Experimental results

[lab-measured] W (2500 K): thermal conductivity = 1 W/(cm K)